Experiment gives Pu (ε, 763 K) a unit cell of a = 3.636 Å.
Experiment gives Fe0.585Ni0.415 (fcc, 285 K) a unit cell of a = 3.588 Å.
Experiment gives TbAsO4 (I41/amd, zircon) a unit cell of a = 7.103 Å, c = 6.354 Å.
Experiment gives CaMgSiO4 (olivine, 298 K) a unit cell of a = 4.827 Å, b = 11.084 Å, c = 6.376 Å.
Experiment gives GdAu2Si2 (I4/mmm, powder, ThCr2Si2 type) a unit cell of c = 10.159 Å.
Experiments find that NaLa(WO4)2 (I41/a, H0_4 type) has a unit cell of a = 5.36 Å, c = 11.65 Å.
Experiments find that Na1.85Y0.05SO4 (P63mc, hexagonal high-temperature α-Na2SO4 type) has a unit cell of a = 5.345 Å, c = 7.146 Å.
Experiment gives Zn (hexagonal) a unit cell of a = 2.66 Å, c = 4.94 Å.